{"formula": "SiC (6H, n-type, contact annealed at 950 C, with Ni2Si)", "source": "lab-measured", "Schottky barrier for electrons [eV]": 1.42}
{"formula": "Si (n-type, before annealing, with Pt, 298 K)", "source": "lab-measured", "Schottky barrier for electrons [eV]": 0.9}
{"formula": "Si ((111) face, intimate contact on vacuum-cleaved surface, with Au)", "source": "lab-measured", "Schottky barrier for electrons [eV]": 0.73}
{"formula": "Si (bulk Si side of Si/CoSi2/Si, approximate, with CoSi2)", "source": "lab-measured", "Schottky barrier for electrons [eV]": 0.63}
{"formula": "Si (n-type, with Pd2Si)", "source": "lab-measured", "Schottky barrier for electrons [eV]": 0.745}
{"formula": "GaAs (n-type, after 350 C heat treatment in H2, with Au)", "source": "lab-measured", "Schottky barrier for electrons [eV]": 0.88}
{"formula": "GaAs ((110) face, n-type, CE surface, with Au, 300 K)", "source": "lab-measured", "Schottky barrier for electrons [eV]": 0.91}
{"formula": "MoS2 (monolayer, back-gated transistor contact, with Au)", "source": "lab-measured", "Schottky barrier for electrons [eV]": 0.6}
{"formula": "CdSe (n-type, highest reported value, with Ag, 300 K)", "source": "lab-measured", "Schottky barrier for electrons [eV]": 0.43}
{"formula": "Si (n-type, with CoSi2)", "source": "lab-measured", "Schottky barrier for electrons [eV]": 0.65}
{"formula": "InP (n-type, highest reported value, with Ni, 300 K)", "source": "lab-measured", "Schottky barrier for electrons [eV]": 0.32}
{"formula": "GaN ((0001) face, laterally homogeneous, extrapolated to n=1, with Pb)", "source": "lab-measured", "Schottky barrier for electrons [eV]": 0.73}
{"formula": "Ge ((100) face, n-type, control sample without dopant implantation, with NiGe)", "source": "lab-measured", "Schottky barrier for electrons [eV]": 0.52}
{"formula": "AlN (film, apparent barrier, ideality factor 2.2, Si-doped n-type, 2 nm GaN cap, with Pt, 473 K)", "source": "lab-measured", "Schottky barrier for electrons [eV]": 1.6}
{"formula": "GaAs (reactively sputtered WNx contact, with WN)", "source": "lab-measured", "Schottky barrier for electrons [eV]": 0.84}
{"formula": "GaAs (film, 1e+16 carriers per cm³, MOCVD-grown GaAs, metal deposited in UHV, with Pt)", "source": "lab-measured", "Schottky barrier for electrons [eV]": 0.99}